Laboratory data

Nd0.5Ba0.5CoO3 (disordered perovskite, approximate) | measured | Curie temperature 130 K